{"formula": "SiO2 (amorphous, visible light, printed wavelength doubtful)", "source": "measured", "refractive index": 1.5}
{"formula": "SiO2 (amorphous, at 589 nm, vitreous silica, unirradiated)", "source": "measured", "refractive index": 1.5}
{"formula": "Yb3Al5O12 (Ia-3d, at 589 nm, garnet)", "source": "measured", "refractive index": 1.8}
{"formula": "K2CO3 (at 589 nm, monoclinic, single value listed)", "source": "measured", "refractive index": 1.5}
{"formula": "SiO2 (amorphous, at 302.2 nm, fused silica, 300 K)", "source": "measured", "refractive index": 1.5}
{"formula": "RbCr(SO4)2(H2O)12 (Pa-3, at 589 nm, alum)", "source": "measured", "refractive index": 1.5}
{"formula": "CaCO3 (Pnma, at 587.57 nm, aragonite, greatest principal value, 393 K)", "source": "measured", "refractive index": 1.7}
{"formula": "Al2OC (at 589 nm, hexagonal, in the basal plane)", "source": "measured", "refractive index": 2.1}
{"formula": "ZnTe (at 589 nm, cubic (-43m))", "source": "measured", "refractive index": 3.1}
{"formula": "ZnS (visible spectrum)", "source": "measured", "refractive index": 2.3}
{"formula": "KI (Tl-activated)", "source": "measured", "refractive index": 1.7}
{"formula": "MnSiO3 (at 589 nm, rhodonite, natural mineral, Pajsberg, may contain Ca, middle principal value)", "source": "measured", "refractive index": 1.7}
{"formula": "TeO2 (at 532.1 nm, paratellurite, along c, 298 K)", "source": "measured", "refractive index": 2.5}
{"formula": "MgO (at 2000 nm, Irtran-5)", "source": "measured", "refractive index": 1.7}
{"formula": "CaAl2Si4O12(H2O)3.5 (at 589 nm, leonhardite, partially dehydrated natural laumontite, middle principal value)", "source": "measured", "refractive index": 1.5}
{"formula": "MnFeSiO4 (Pnma, at 589 nm, olivine, middle principal value)", "source": "measured", "refractive index": 1.8}
{"formula": "NaMnPO4 (at 589 nm, middle principal value)", "source": "measured", "refractive index": 1.7}
{"formula": "LaF3 (film, at 600 nm, polycrystalline film, average index)", "source": "measured", "refractive index": 1.6}
{"formula": "CdS (at 589.3 nm, along c, 293 K)", "source": "measured", "refractive index": 2.5}
{"formula": "Al12(SO4)5(OH)26(H2O)20 (at 589 nm, zaherite, greatest principal value)", "source": "measured", "refractive index": 1.5}
{"formula": "ZnSe (approximate, infrared transmission region)", "source": "measured", "refractive index": 2.4}
{"formula": "SrSiO3 (at 486.1 nm, hexagonal Sr3Si3O9, in the basal plane)", "source": "measured", "refractive index": 1.6}
{"formula": "BaTiO3 (at 630 nm, uniaxial polymorph, along c)", "source": "measured", "refractive index": 2.4}
{"formula": "SiO2 (at 750 nm, α-quartz, in the basal plane)", "source": "measured", "refractive index": 1.5}
{"formula": "Be3Al2Si6O18 (at 589 nm, beryl, natural emerald, Cr/V-bearing, along c)", "source": "measured", "refractive index": 1.6}
{"formula": "SiC (hexagonal (moissanite))", "source": "measured", "refractive index": 2.6}
{"formula": "CaSiO3 (at 589 nm, wollastonite, triclinic, greatest principal value)", "source": "measured", "refractive index": 1.6}
{"formula": "LiNbO3 (at 620 nm, optical)", "source": "measured", "refractive index": 2.3}
{"formula": "CaAl2Si2O8(H2O)4 (at 589 nm, gismondine, greatest principal value)", "source": "measured", "refractive index": 1.5}
{"formula": "CaAl2Si4O12(H2O)4 (at 589 nm, laumontite)", "source": "measured", "refractive index": 1.5}
{"formula": "InSb (at 1000 nm)", "source": "measured", "refractive index": 4.2}
{"formula": "YF3 (film, at 550 nm, wavelength approximate)", "source": "measured", "refractive index": 1.6}